Experimental results

La2O3 (amorphous, film, at 550 nm) was studied experimentally, and its refractive index equals 1.98.
KH2AsO4 (at 589 nm, tetragonal, along c, 298 K) was studied experimentally, and its refractive index equals 1.5179.
As measured, NaBr(H2O)2 (P21/c, at 589 nm, monoclinic, greatest principal value) is found to have a refractive index of 1.5252.
Al2O3 (at 4300 nm, sapphire, in the basal plane) was studied experimentally, and its refractive index equals 1.6637.
As measured, YVO4 (at 532 nm, tetragonal, Nd-doped laser crystal, in the basal plane) is found to have a refractive index of 2.021.
K2CrO4 (at 589 nm, orthorhombic, anisotropic crystal, 298 K) was studied experimentally, and its refractive index equals 1.74.
As measured, ZnSeO4(H2O)6 (at 434 nm, in the basal plane) is found to have a refractive index of 1.5427.
MgF2 (film, at 300 nm) was studied experimentally, and its refractive index equals 1.4.
AlO(OH) (at 589 nm, boehmite, middle principal value) was studied experimentally, and its refractive index equals 1.653.
As measured, MnO(OH) (at 589 nm, manganite, greatest principal value) is found to have a refractive index of 2.53.
As measured, ZnS (polycrystal, at 587.6 nm, hot-pressed) is found to have a refractive index of 2.37.
As measured, GaAs (at 4000 nm) is found to have a refractive index of 3.3062.
As measured, K2Mn2(SO4)3 (langbeinite, 450 to 650 nm) is found to have a refractive index of 1.62.
As measured, Cu2(UO2)3(OH)10(H2O)5 (at 589 nm, roubaultite, greatest principal value) is found to have a refractive index of 1.84.
As measured, KGaGe3O8 (at 589 nm, least principal value) is found to have a refractive index of 1.615.
TiO2 (film, at 550 nm) was studied experimentally, and its refractive index equals 2.32.